Laboratory data

Cu (100 K) by measurement -> linear thermal expansion coefficient 10.49 10⁻⁶/K
In (tetragonal, along c, 284 K) by measurement -> linear thermal expansion coefficient -7.7 10⁻⁶/K